Laboratory data

Task: give the experimental result for La6MgTi4O18 (ceramic, microwave frequency).
Answer: static permittivity 36

Task: give the experimental result for ZnSe (unclamped, low frequency).
Answer: static permittivity 9.1

Q: What static permittivity has been measured for CaCu2Nb2O8 (ceramic, microwave frequency)?
A: 12.

Task: give the experimental result for Zr0.8Sn0.2TiO4 (microwave range).
Answer: static permittivity 38

Q: What static permittivity has been measured for Ca2PrTaO6 (ceramic, at microwave frequency)?
A: 24.

Q: What static permittivity has been measured for Bi0.37Pb0.63Sc0.37Ti0.6Mn0.01Nb0.02O3 (ceramic, with 3 mol% Fe2O3 added)?
A: 535.

Q: What static permittivity has been measured for Ca0.85Nd0.1TiO3 (ceramic, at 2.77 GHz)?
A: 141.

Q: What static permittivity has been measured for Pr2O3 (amorphous, film, thick film)?
A: 15.

Task: give the experimental result for Ba0.95La0.05Zn0.35Nb0.65O3 (ceramic, at microwave frequency).
Answer: static permittivity 42

Q: What static permittivity has been measured for ZnO (at 1 cm wavelength)?
A: 8.5.

Q: What static permittivity has been measured for SrTiO3 (film, perovskite, thin gate dielectric film)?
A: 45.

Q: What static permittivity has been measured for PbZr0.51Ti0.49O3 (film, perovskite, low field 100 V/cm, polycrystalline sol-gel film)?
A: 1200.

Task: give the experimental result for ZnS (α (6mm), constant stress, along c, 298 K).
Answer: static permittivity 8.7

Q: What static permittivity has been measured for FeS2?
A: 26.

Q: What static permittivity has been measured for Al2O3 (R-3c, ceramic, α (corundum), 99% Al2O3 ceramic, 298 K)?
A: 9.6.

Task: give the experimental result for (Pb0.40Ca0.60)(Ca0.33Nb0.67)O3 (ceramic, perovskite, microwave frequency, over 94% dense).
Answer: static permittivity 56

Task: give the experimental result for GaAs (zincblende, high-resistivity, oscillator fit to infrared data, 300 K).
Answer: static permittivity 13

Task: give the experimental result for KNbO3 (perovskite, 298 K).
Answer: static permittivity 700

Task: give the experimental result for BaTiO3 (approximate, low frequency, 298 K).
Answer: static permittivity 5000

Q: What static permittivity has been measured for CaCO3 (calcite, static, in the basal plane)?
A: 8.8.

Q: What static permittivity has been measured for PbTiO3 (film, sol-gel film)?
A: 200.

Q: What static permittivity has been measured for KCl (at 1592 Hz, along [100], 300 K)?
A: 4.8.

Task: give the experimental result for SrTiO3 (film, thin film by MOCVD, Ru electrodes).
Answer: static permittivity 100

Q: What static permittivity has been measured for Al2O3 (R-3c, ceramic, α, at 10 GHz, 99.9% pure, grain size 15-45 um, 298 K)?
A: 10.

Q: What static permittivity has been measured for ZnSe?
A: 8.5.

Task: give the experimental result for Sm2BaCu0.5Zn0.5O5 (ceramic, microwave frequency (GHz)).
Answer: static permittivity 18

Q: What static permittivity has been measured for Bi0.7Pb0.3Fe0.7Ti0.3O3 (ceramic, composition at morphotropic phase boundary, undoped, 298 K)?
A: 330.

Task: give the experimental result for Ca0.2Sr0.8SiO3 (ceramic, at microwave frequency).
Answer: static permittivity 6.6

Q: What static permittivity has been measured for Pb0.9Ba0.1Zn0.3Nb0.6Ti0.1O3 (ceramic, perovskite, at kHz frequency, sintered, 94-96% dense)?
A: 8100.

Q: What static permittivity has been measured for LiH3(SeO3)2 (component eps33, 298 K)?
A: 46.

Task: give the experimental result for PbNb2O6 (ceramic, free (constant stress), poled ceramic, along poling axis, along c).
Answer: static permittivity 225

Task: give the experimental result for CaTiO3 (ceramic, microwave frequency).
Answer: static permittivity 175